{"formula": "BaSO4 (barite, 288 K)", "source": "experimental", "density [g/cm³]": 4.5}
{"formula": "FeCl2(H2O)2", "source": "experimental", "density [g/cm³]": 2.4}
{"formula": "H2O (ice, hexagonal, 270 K)", "source": "experimental", "density [g/cm³]": 0.92}
{"formula": "MnS (alabandite)", "source": "experimental", "density [g/cm³]": 4.1}